Measured properties

## La3Se4 (I-43d, Th3P4 type)
Lab-measured results
melting point: 1850 °C